Experimental results

Measurements on Pu (β, body-centred monoclinic, 463 K) yield a density of 18 g/cm³.